Reported measurements

- Au0.2Ni0.8 (polycrystal, for Au): activation energy of diffusion (measured) 253 kJ/mol